compound, source, refractive index
"Al2O3 (at 589 nm, corundum, in the basal plane)", measured, 1.77
"Ni(ClO4)2(H2O)6 (at 589 nm, least principal value)", measured, 1.498
"SiO2 (amorphous, film, at 633 nm, ion-beam sputtered, as deposited, 608.4 nm thick)", measured, 1.48
"Cs2Ca2V10O28(H2O)10 (at 589 nm, least principal value)", measured, 1.755
ZnSe (at 10600 nm), measured, 2.45
"GaP (at 500 nm, 298 K)", measured, 3.65
"GaAs (approximate, solar spectrum range)", measured, 3.6
"MgF2 (at 340 nm, least principal value)", measured, 1.39
"KCl (at 10600 nm, sylvite)", measured, 1.45
"MgPt(CN)4(H2O)7 (at 589 nm, along c, 298 K)", measured, 1.91
"GaAs (at 885.6 nm, 298 K)", measured, 3.61
"CaCO3 (at 656 nm, aragonite, least principal value)", measured, 1.5282